As measured, Na60Au78Sn24 (bcc, related to Mg32(Zn,Al)49 type, composition from structural analysis; chemical analysis gave Na2Au3Sn) is found to have a unit cell of a = 14.989 Å.

As measured, Ca5(PO4)3F (P63/m, fluorapatite, natural crystal, 0.41% Cl and 1.43% rare earths) is found to have a unit cell of a = 9.391 Å.

Cu2HgGeS4 (high-temperature orthorhombic) was studied experimentally, and its unit cell equals b = 6.556 Å.

Ag16Sb2S11 (polybasite) was studied experimentally, and its unit cell equals a = 26.12 Å, b = 15.08 Å, c = 23.89 Å.

Na3Mn(PO4)(CO3) (sidorenkite) was studied experimentally, and its unit cell equals a = 8.979 Å, b = 6.729 Å, c = 5.15 Å.

As measured, In2Te3 (F-43m, high-temperature, sphalerite, 298 K) is found to have a unit cell of a = 6.173 Å.

MgMn2O4 (tetragonally distorted spinel) was studied experimentally, and its unit cell equals a = 8.08 Å.

La2C3 (I-43d, Pu2C3 type, cubic) was studied experimentally, and its unit cell equals a = 8.803 Å.

RhSe2 (IrSe2 structure) was studied experimentally, and its unit cell equals a = 20.91 Å, b = 5.95 Å, c = 3.709 Å.

As measured, TiAu (AuCd type, high-temperature phase) is found to have a unit cell of a = 2.94 Å.

As measured, Ba8Ga16Ge30 (clathrate type I, p-type, 298 K) is found to have a unit cell of a = 10.803 Å.

Al5BO9 (873 K) was studied experimentally, and its unit cell equals a = 5.683 Å, b = 15.075 Å, c = 7.712 Å.

Ni3Sn (hexagonal) was studied experimentally, and its unit cell equals a = 5.286 Å, c = 4.249 Å.

Sn2SI2 (β, orthorhombic) was studied experimentally, and its unit cell equals b = 25.43 Å.

As measured, Cu2O(SO4) (dolerophanite, 298 K) is found to have a unit cell of a = 9.355 Å, b = 6.312 Å, c = 7.628 Å.

MnSO4(H2O) (kieserite type) was studied experimentally, and its unit cell equals c = 7.758 Å.

As measured, Ho2S3 (δ) is found to have a unit cell of b = 4.002 Å.

Ba1.13Mo8O16 (triclinic hollandite variant) was studied experimentally, and its unit cell equals a = 7.311 Å, b = 7.453 Å, c = 5.726 Å.

As measured, Co (cph) is found to have a unit cell of a = 2.51 Å.

KF(HF)3 (R-3c, 173 K) was studied experimentally, and its unit cell equals a = 7.458 Å, c = 11.818 Å.

ErCe2S4 (I-43d, Th3P4 type) was studied experimentally, and its unit cell equals a = 8.59 Å.

As measured, HoRuB2 (orthorhombic LuRuB2 type) is found to have a unit cell of a = 5.875 Å, b = 5.287 Å, c = 6.332 Å.

As measured, Pr2O2S (hexagonal) is found to have a unit cell of a = 3.974 Å, c = 6.825 Å.

Gd was studied experimentally, and its unit cell equals a = 3.629 Å, c = 5.76 Å.